Task: give the experimental result for KH2PO4 (at 694.3 nm, orthorhombic, d31, phase below -150 C).
Answer: second-harmonic coefficient 0.58 pm/V

Q: What second-harmonic coefficient has been measured for Ag3SbS3 (at 10600 nm, pyrargyrite, d22, absolute value, deduced from measured effective coefficient and d22/d31 ratio)?
A: 8.2 pm/V.

Task: give the experimental result for KNbO3 (d33).
Answer: second-harmonic coefficient -19.5 pm/V

Q: What second-harmonic coefficient has been measured for LiNbO3 (R3c, d24)?
A: -4.3 pm/V.

Task: give the experimental result for KNbO3 (at 1060 nm, d32).
Answer: second-harmonic coefficient 11.3 pm/V

Task: give the experimental result for AgGaSe2 (at 10600 nm, tetragonal, d36, 298 K).
Answer: second-harmonic coefficient 33 pm/V

Q: What second-harmonic coefficient has been measured for KH2PO4 (at 1064.2 nm, d36, absolute value)?
A: 0.4 pm/V.

Q: What second-harmonic coefficient has been measured for BiB3O6 (d231, full tensor notation)?
A: 2.3 pm/V.

Q: What second-harmonic coefficient has been measured for HgS (d11)?
A: 77 pm/V.

Q: What second-harmonic coefficient has been measured for KNbO3 (at 1064 nm, d33, relative measurement)?
A: 21.9 pm/V.

Q: What second-harmonic coefficient has been measured for NaIO4(H2O)3 (at 1064 nm, d31)?
A: 0.5 pm/V.

Task: give the experimental result for LiNbO3 (at 1060 nm, d22, congruent melt, Li/Nb = 0.946).
Answer: second-harmonic coefficient 2.1 pm/V

Task: give the experimental result for LiKSO4 (at 694.3 nm, hexagonal, d31).
Answer: second-harmonic coefficient 0.38 pm/V

Q: What second-harmonic coefficient has been measured for LiNbO3 (d33, periodically poled crystal)?
A: 27 pm/V.

Q: What second-harmonic coefficient has been measured for Ag3SbS3 (d+, effective combination, not a single component)?
A: 12 pm/V.

Task: give the experimental result for KTiOAsO4 (at 1064 nm, d15).
Answer: second-harmonic coefficient 2.3 pm/V